Reported measurements

When CeC2 (I4/mmm, C11) is measured, the unit cell is a = 3.88 Å, c = 6.49 Å. When Pb3Sn4FeSb2S14 (cylindrite, pseudotetragonal subcell of two-subcell structure) is measured, the unit cell is a = 11.733 Å, b = 5.79 Å, c = 5.81 Å.